Values from experiment

[experimental] RbTi2(PO4)3 (R-3c, to R-3 structure, reversible, approximate): transition pressure = 1.7 GPa
[experimental] InP (Fm-3m, NaCl, to Cmcm, pressure increase): transition pressure = 28 GPa
[experimental] ZnS (F-43m, zincblende, to rocksalt structure, 298 K): transition pressure = 15 GPa
[experimental] NaZr2(PO4)3 (R-3c, rhombohedral, NaZr2(PO4)3 type, first transition, to R3 structure, approximate): transition pressure = 5 GPa
[experimental] Pb3(PO4)2 (monoclinic, to trigonal phase, approximate, 298 K): transition pressure = 1.8 GPa
[experimental] KBH4 (tetragonal, to orthorhombic): transition pressure = 7 GPa
[experimental] Cs (oC16 (Cs-V), to hP4-La type (Cs-VI), 298 K): transition pressure = 72 GPa
[experimental] O (δ, to ε phase): transition pressure = 8 GPa
[experimental] HgS (F-43m, zincblende, to cinnabar, approximate value): transition pressure = 5 GPa
[experimental] NH4HSO4 (III, to II, 439.1 K): transition pressure = 0.39 GPa
[experimental] CuZn (bcc, to trigonal modulated structure, on compression): transition pressure = 41 GPa
[experimental] Ho (hP2 (Mg type), to hR3 (Sm type), 298 K): transition pressure = 7 GPa
[experimental] Ca (fcc, to bcc): transition pressure = 20 GPa
[experimental] Si (P63/mmc, hcp, to fcc, on pressure increase, 298 K): transition pressure = 78 GPa
[experimental] EuCo2P2 (I4/mmm, ThCr2Si2 type, to collapsed ThCr2Si2-type structure): transition pressure = 3.1 GPa
[experimental] Ge (Fd-3m, cubic diamond, to beta-tin structure): transition pressure = 10 GPa